Values from experiment

According to lab measurements, Li2WO4 (effective value from 183W recoil-free fraction, anhydrous) has a Debye temperature of 172 K.
According to lab measurements, Au (resistivity) has a Debye temperature of 175 K.
According to lab measurements, H2 (solid, para-hydrogen) has a Debye temperature of 116 K.
According to lab measurements, Eu1.85Ce0.15CuO4 (I4/mmm, ceramic, T', Eu site only, not whole lattice; argon annealed 875 C, for Eu) has a Debye temperature of 165 K.
According to lab measurements, Si (fitted where Cv is about half the Dulong-Petit value, calorimetric) has a Debye temperature of 625 K.
In the laboratory, Au shows a Debye temperature of 177 K.
In the laboratory, Al (from temperature where cv = 2.856R, calorimetric) shows a Debye temperature of 420 K.
In the laboratory, Cu2SnS3 shows a Debye temperature of 214 K.
In the laboratory, Pb (fcc, from low-temperature heat capacity, calorimetric) shows a Debye temperature of 102 K.
According to lab measurements, Si (diamond, 300 K) has a Debye temperature of 645 K.
In the laboratory, Ti (from specific heat at T near half the Debye temperature, calorimetric) shows a Debye temperature of 355 K.
According to lab measurements, K (average value) has a Debye temperature of 99 K.
According to lab measurements, NaCl (from room-temperature elastic constants, elastic, 298 K) has a Debye temperature of 306 K.
According to lab measurements, AgGaS2 (I-42d, chalcopyrite, 0 K value, calorimetric) has a Debye temperature of 255 K.
According to lab measurements, Ti0.806Mo0.194 (Im-3m, β, calorimetric) has a Debye temperature of 305 K.
In the laboratory, Ca (average value) shows a Debye temperature of 230 K.
According to lab measurements, La (P63/mmc, α, double c.p.h., 298 K) has a Debye temperature of 135 K.
In the laboratory, Nb0.24Zr0.56B2 (P6/mmm, polycrystal, AlB2 type, arc-melted, not annealed, calorimetric) shows a Debye temperature of 920 K.
According to lab measurements, Hg (solid, from specific heat between half and 1.5 times theta, calorimetric) has a Debye temperature of 96 K.
According to lab measurements, MoS2 (effective value at T near half the Debye temperature, calorimetric) has a Debye temperature of 290 K.
In the laboratory, Bi (bulk value, listed beside LEED surface values) shows a Debye temperature of 116 K.
In the laboratory, Mo61Ru39 (P42/mnm, σ, calorimetric) shows a Debye temperature of 418 K.
According to lab measurements, Nd3Ga5O12 (Ia-3d, garnet) has a Debye temperature of 513.4 K.
According to lab measurements, TiO2 has a Debye temperature of 760 K.